Reported measurements

Q: What saturation moment per atom has been measured for Co2MnSi (5 K)?
A: 1.24 μB.

Q: What saturation moment per atom has been measured for Pr2Fe6Co8BH3.6 (magnetization at 20 kOe, 298 K)?
A: 1.22 μB.

Task: give the experimental result for NdFe10Cr2 (I4/mmm, ThMn12 type, 77 K).
Answer: saturation moment per atom 1.52 μB

Q: What saturation moment per atom has been measured for HoFe10Si2 (I4/mmm, ThMn12 type, 293 K)?
A: 0.815 μB.

Q: What saturation moment per atom has been measured for La0.7Sr0.3MnO3 (measured at 90 K, not extrapolated to 0 K, 90 K)?
A: 0.742 μB.

Q: What saturation moment per atom has been measured for HoAl?
A: 3.55 μB.

Q: What saturation moment per atom has been measured for Co2Cr0.6Fe0.4Al?
A: 0.873 μB.

Task: give the experimental result for Rh2MnGe (L21, spontaneous magnetisation at 4.2 or 5 K).
Answer: saturation moment per atom 1.07 μB

Q: What saturation moment per atom has been measured for Gd3Fe5O12 (Ia-3d, garnet, 0 K)?
A: 0.76 μB.

Task: give the experimental result for Co (Im-3m, film, bcc, metastable, epitaxial on GaAs(110)).
Answer: saturation moment per atom 1.53 μB

Task: give the experimental result for Fe (film, bct, 0.4 nm film on MgO(001), Au capped, 40 K).
Answer: saturation moment per atom 2.2 μB

Task: give the experimental result for MgFe2O4 (spinel).
Answer: saturation moment per atom 0.24 μB